By experiment, one obtains for Ni50Mn37In2.6Sn10.4 (Heusler austenite, austenite phase, approximate) a Curie temperature of 290 K. Measurements on Fe2MnSi (Fm-3m, Heusler L2_1, approximate) yield a Curie temperature of 230 K. Measurements on Fe (99% pure) yield a Curie temperature of 1043 K. Measurements on GdMn6Sn6 yield a Curie temperature of 435 K.